[experimental] SrCl2: bulk modulus = 36.2 GPa
[experimental] MnO (isothermal, 400 K): bulk modulus = 143.7 GPa
[experimental] Al2SiO5 (andalusite, adiabatic, Voigt-Reuss-Hill average, 298 K): bulk modulus = 162 GPa
[experimental] Al (fcc, commercial purity): bulk modulus = 75 GPa
[experimental] Cr2O3 (R-3c, eskolaite, isothermal): bulk modulus = 238 GPa
[experimental] YAlO3 (Pnma, GdFeO3-type perovskite, isothermal, from high-pressure compression): bulk modulus = 192 GPa
[experimental] NaCl (Fm-3m, rock salt, isothermal, 300 K): bulk modulus = 23.39 GPa
[experimental] La0.18Y1.82O3 (ceramic, cubic): bulk modulus = 144.5 GPa
[experimental] Ge (from single-crystal elastic constants, 573 K): bulk modulus = 73.2 GPa
[experimental] KI (from single-crystal elastic constants, 80 K): bulk modulus = 12.8 GPa
[experimental] NaCl (isothermal, 298 K): bulk modulus = 23.4 GPa
[experimental] DyNi2B2C: bulk modulus = 200 GPa
[experimental] Ca2Mg5Si8O22(OH)2 (tremolite, linear P-V fit): bulk modulus = 85 GPa
[experimental] Mg2SiO4 (Fd-3m, ringwoodite, adiabatic, hydrous with 2.50 wt% H2O): bulk modulus = 161 GPa
[experimental] Mg0.88Fe0.12SiO3 (perovskite, isothermal, from equation-of-state fit to static compression data, 300 K): bulk modulus = 266 GPa
[experimental] PbTe (Fm-3m, NaCl-type, Birch-Murnaghan fit): bulk modulus = 45.6 GPa